Experimental results

- SiC (ceramic, 500 g load, mixed 4H/6H, powder with 3.36 wt% O, 3.15 g/cm3): Knoop hardness (experimental) 20.96 GPa
- B4C: Knoop hardness (experimental) 29.7 GPa
- C (Fd-3m, (001) face, diamond, type II, load 4.9 N, along [110], 298 K): Knoop hardness (experimental) 89.18 GPa
- MgO (Fm-3m, NaCl structure, minimum over indenter orientations and crystal faces): Knoop hardness (experimental) 4 GPa
- Al2O3 (ceramic, cutting-tool ceramic): Knoop hardness (experimental) 15.6 GPa
- SiC (ceramic, HK4, armor grade SiC-N, mixed 6H, 15R, 3C polytypes): Knoop hardness (experimental) 18.6 GPa
- B4C (ceramic, 40 N load, hot-pressed, minor free carbon phase): Knoop hardness (experimental) 18.9 GPa
- B4C (ceramic, 2 kg load): Knoop hardness (experimental) 21.3 GPa
- MoSi2 (tetragonal): Knoop hardness (experimental) 14.2 GPa
- Al2O3 (ceramic, Knoop 100, 293 K): Knoop hardness (experimental) 23 GPa
- C (diamond): Knoop hardness (experimental) 68.6 GPa
- ZnS (polycrystal, cubic, approximate, grain size about 0.8 um, apparently low load): Knoop hardness (experimental) 3 GPa
- SiC (ceramic, 6H, 15R and 3C mixture, hot-pressed, mixed polytypes, HK4): Knoop hardness (experimental) 18.6 GPa
- BN (cubic): Knoop hardness (experimental) 45 GPa
- InSb: Knoop hardness (experimental) 2.2 GPa
- SiC (approximate, HK0.1 load): Knoop hardness (experimental) 26 GPa